Measured properties

Experiments find that Sn2P2S6 (at 633 nm, monoclinic, r131, unclamped, uncertainty 15, 298 K) has a Pockels coefficient of 25 pm/V.
Experiment gives LiNbO3 (effective rc) a Pockels coefficient of 22 pm/V.